Measured properties

In the laboratory, TbCu2In (Fm-3m, L2_1 (Heusler), for Tb) shows an effective paramagnetic moment of 9.7 μB. In the laboratory, CoO (for Co) shows an effective paramagnetic moment of 5 μB. According to lab measurements, YbNi2Sn (Fm-3m, L2_1 (Heusler), for Yb) has an effective paramagnetic moment of 4.3 μB. In the laboratory, KFeCl3 (for Fe, 298 K) shows an effective paramagnetic moment of 4.9 μB.